Reported measurements

Ni(ClO4)2(H2O)6 (at 589 nm, middle principal value) | experimental | refractive index 1.518
Cu (at 600 nm, bulk sample) | experimental | refractive index 0.1491
Mn2AsO4(OH) (P21/c, at 589 nm, sarkinite, least principal value) | experimental | refractive index 1.793
SiO0.71N0.27 (film, at 248 nm) | experimental | refractive index 1.9682
Ti0.75(OH)1.5F1.5 (visible range) | experimental | refractive index 1.9
ZnS (at 2000 nm) | experimental | refractive index 2.2653
BaCl2(H2O)2 (at 589 nm, greatest principal value) | experimental | refractive index 1.66
Mg3Ce2(NO3)12(H2O)24 (at 486.1 nm, hexagonal, along c) | experimental | refractive index 1.5267
Pb5(PO4)3Cl (at 589 nm, pyromorphite, single listed index) | experimental | refractive index 2.06
ZnSe (at 800 nm) | experimental | refractive index 2.511
SiO (film, at 2500 nm, indicative, varies with preparation) | experimental | refractive index 1.83
Ca5(PO4)3F (at 589 nm, fluorapatite, synthetic, in the basal plane) | experimental | refractive index 1.6325
Ca(IO3)2(H2O)6 (at 589 nm, orthorhombic, greatest principal value) | experimental | refractive index 1.686
Mn2P2O7 (at 589 nm, monoclinic, least principal value) | experimental | refractive index 1.695
Y3Al5O12 (at 1064 nm, garnet, cubic) | experimental | refractive index 1.82
Sr0.5Ba0.5Nb2O6 (at 633 nm, tungsten bronze, along c) | experimental | refractive index 2.2734
NaMg2CrSi3O10 (P-1, at 589 nm, krinovite, least principal value) | experimental | refractive index 1.702
GaP | experimental | refractive index 3.37
Li2CO3 (C2/c, at 589 nm, zabuyelite, least principal value) | experimental | refractive index 1.4285
Al (film, at 2000 nm, 298 K) | experimental | refractive index 2.3
InAs (at 563 nm, cubic) | experimental | refractive index 4.32
ZnO (P63mc, at 589 nm, zincite, single value listed for anisotropic crystal) | experimental | refractive index 2.01
Mn9Zn6Sb2Si4O28 (P-1, at 589 nm, yeatmanite, greatest principal value) | experimental | refractive index 1.905
CdS (at 630 nm) | experimental | refractive index 2.44